Values from experiment

By experiment, one obtains for TeO2 an elastic constant C12 of 51.6 GPa.

By experiment, one obtains for Y3Al5O12 (cubic (YAG)) an elastic constant C12 of 113 GPa.

Measurements on CsI (Pm-3m, CsCl structure, adiabatic, 4.2 K) yield an elastic constant C12 of 7.93 GPa.

By experiment, one obtains for GaAs an elastic constant C12 of 57.1 GPa.

Measurements on CsBr (adiabatic, 298 K) yield an elastic constant C12 of 7.8 GPa.

Measurements on SiO2 (amorphous) yield an elastic constant C12 of 16.1 GPa.

By experiment, one obtains for NaBrO3 (298 K) an elastic constant C12 of 17 GPa.

Measurements on Fe (adiabatic, 298 K) yield an elastic constant C12 of 135 GPa.

By experiment, one obtains for TiO2 (P42/mnm, rutile, 473 K) an elastic constant C12 of 167.7 GPa.

By experiment, one obtains for V2O3 (high-temperature metallic phase, 273 K) an elastic constant C12 of 67 GPa.

Measurements on InSb (F-43m, zincblende) yield an elastic constant C12 of 36.45 GPa.

By experiment, one obtains for CsI (300 K) an elastic constant C12 of 6.7 GPa.

Measurements on Ge (Fd-3m, diamond, 500 K) yield an elastic constant C12 of 47.03 GPa.

Measurements on K0.47Na0.53NbO3 (constant field, poled along pseudocubic [001]) yield an elastic constant C12 of 183 GPa.

Measurements on LiCl (Fm-3m, B1, adiabatic, 298 K) yield an elastic constant C12 of 22.81 GPa.

Measurements on H2O (hexagonal ice, 270 K) yield an elastic constant C12 of 6.97 GPa.

Measurements on SiO2 (quartz, adiabatic, 298 K) yield an elastic constant C12 of 7.6 GPa.

By experiment, one obtains for CaO (Fm-3m, B1, 295 K) an elastic constant C12 of 62.4 GPa.

By experiment, one obtains for C (diamond) an elastic constant C12 of 130 GPa.

Measurements on BaF2 (cubic, 195 K) yield an elastic constant C12 of 42.82 GPa.

Measurements on V (300 K) yield an elastic constant C12 of 119 GPa.

Measurements on GaN (P63mc, wurtzite, 300 K) yield an elastic constant C12 of 141 GPa.

Measurements on SiO2 (β-SiO2 (hexagonal), 873 K) yield an elastic constant C12 of 16 GPa.

Measurements on Co2SiO4 (700 K) yield an elastic constant C12 of 94.3 GPa.